Experimental results

Task: give the experimental result for Si ((111) face, n-type, with MoSi2).
Answer: Schottky barrier for electrons 0.68 eV

Q: What Schottky barrier for electrons has been measured for InP (n-type, highest reported value, with Pd, 300 K)?
A: 0.41 eV.

Q: What Schottky barrier for electrons has been measured for SiC (P63mc, (0001) face, 6H, n-type, Si-face, contact annealed at 800 C, may have reacted to silicide, with Co)?
A: 1.3 eV.

Task: give the experimental result for Si ((111) face, n-type Si, type B epitaxial silicide, with NiSi2).
Answer: Schottky barrier for electrons 0.79 eV

Task: give the experimental result for GaAs (n-type, with Cu).
Answer: Schottky barrier for electrons 0.96 eV

Task: give the experimental result for ZnO (vacuum cleaved, with Ag, 300 K).
Answer: Schottky barrier for electrons 0.68 eV

Q: What Schottky barrier for electrons has been measured for Si (approximate, films with mixed A and B orientations, with NiSi2)?
A: 0.66 eV.

Task: give the experimental result for Si (n-type Si, about 0.5 ohm cm, with Cu).
Answer: Schottky barrier for electrons 0.62 eV

Q: What Schottky barrier for electrons has been measured for Si (approximate, with CoSi2)?
A: 0.63 eV.

Task: give the experimental result for AlSb (n-type, chemically etched surface, with Au, 300 K).
Answer: Schottky barrier for electrons 1 eV

Task: give the experimental result for ZnSe (n-type, highest reported value, with Ag, 300 K).
Answer: Schottky barrier for electrons 1.2 eV

Task: give the experimental result for Si ((111) face, clean cleaved surface, with Pb).
Answer: Schottky barrier for electrons 0.61 eV